| formula | elastic constant C22 [GPa], experimental |
|---|---|
| Bi2Sr2CaCu2O8 (error above 10%, 298 K) | 125 |
| Mg1.8Fe0.2SiO4 (olivine, 1500 K) | 160 |